| composition | hardness [kgf/mm²], experimental |
|---|---|
| GaAs (F-43m, zincblende) | 580 |
| ZrN (film, hard coating) | 3300 |
| AlSb (F-43m, zincblende) | 400 |
| CrN (film, hard coating) | 2500 |